Values from experiment

## KBr (313 to 713 K)
Experimental results
activation energy of ionic conduction: 1.06 eV

## PbI2 (along a, 453 to 643 K)
Experimental results
activation energy of ionic conduction: 0.38 eV

## Ce0.8Y0.2O1.9 (fluorite, Arrhenius energy for anion transport, for O, 873 to 1373 K)
Experimental results
activation energy of ionic conduction: 0.9 eV

## NaAl11O17 (β-alumina, from σT; non-stoichiometric, Na-rich (Na1+xAl11O17+x/2, x = 0.20 to 0.30), for Na, in the basal plane)
Experimental results
activation energy of ionic conduction: 0.164 eV